Experimental results

formula & method & band gap [eV] \\
\hline
In2O3 & experiment & 2.9 \\
InP (F-43m, zinc blende, direct, extrapolated to 0 K, 0 K) & experiment & 1.4 \\
SnSe (approximate value) & experiment & 0.9 \\
SrS (Fm-3m, NaCl type, indirect, X conduction band to Gamma valence band, 2 K) & experiment & 4.3 \\
In0.70Ga0.30As0.66P0.34 & experiment & 0.9 \\
GaAs (semi-insulating, 298 K) & experiment & 1.4 \\
Gd2O3 (Ia-3, cubic bixbyite) & experiment & 5.9 \\
Ga0.29In0.71As (polycrystal, direct, n = 5e16 to 2.5e18 cm-3, photoconductivity, 210 K) & experiment & 0.6 \\